Measured properties

Researchers measured Pb (for Cu) and found that its diffusion prefactor D0 is 0.0079 cm²/s. When Ni0.97W0.03 (chemical interdiffusion, for W, 1273 to 1589 K) is measured, the diffusion prefactor D0 is 2.11 cm²/s. Researchers measured Zr0.84Ca0.16O1.84 (Fm-3m, fluorite, for Ca, 1973 to 2423 K) and found that its diffusion prefactor D0 is 0.44 cm²/s. Researchers measured Nb0.31Ti0.69 (polycrystal, for Nb, 1323 to 2073 K) and found that its diffusion prefactor D0 is 0.009 cm²/s.